In the laboratory, MoOCl4 (298 K) shows a formation enthalpy of -153 kcal/mol. In the laboratory, Cd(OH)2 (active form, 298 K) shows a formation enthalpy of -133 kcal/mol. In the laboratory, UO3 shows a formation enthalpy of -292 kcal/mol. According to lab measurements, Zn3Cu2 (298 K) has a formation enthalpy of -16 kcal/mol.